Values from experiment

## U
Measured results
heat capacity: 27.8 J/(mol K)

## CrB2 (P6/mmm, AlB2 type)
Measured results
heat capacity: 52.5 J/(mol K)

## SiO2 (amorphous, electrically fused quartz (Type I))
Measured results
heat capacity: 46.2 J/(mol K)

## CrCl2 (Pnnm, orthorhombic, 298 K)
Measured results
heat capacity: 70.65 J/(mol K)

## KH2AsO4
Measured results
heat capacity: 127 J/(mol K)

## Tl (298 K)
Measured results
heat capacity: 26.51 J/(mol K)

## Ag (273 to 303 K)
Measured results
heat capacity: 25.48 J/(mol K)

## Zn (298.15 K)
Measured results
heat capacity: 25.38 J/(mol K)

## Cu (average specific heat of solid)
Measured results
heat capacity: 24.8 J/(mol K)

## Bi2O3 (mean over 20-100 C, 293 to 373 K)
Measured results
heat capacity: 110 J/(mol K)

## Al (mean over 0-100 C, 273 to 373 K)
Measured results
heat capacity: 24.7 J/(mol K)

## Ti (α, hcp, 293 K)
Measured results
heat capacity: 25.06 J/(mol K)

## Co2TiO4 (300 K)
Measured results
heat capacity: 160 J/(mol K)

## Be(OH)2 (298 K)
Measured results
heat capacity: 62.1 J/(mol K)

## FeSO4(H2O)7 (283 K)
Measured results
heat capacity: 392 J/(mol K)

## CuSO4 (298 K)
Measured results
heat capacity: 98.87 J/(mol K)